| Material | E_g (eV) |
|---|---|
| GaSb | 0.7 |
| TlGaSn2Se6 | 1.86 |